{"formula": "Li2MnO3 (ceramic, microwave frequency, sintered with BaCu(B2O5) aid)", "source": "experimental", "static permittivity": 11.9}
{"formula": "Li2TiO3 (ceramic, microwave frequency)", "source": "experimental", "static permittivity": 22}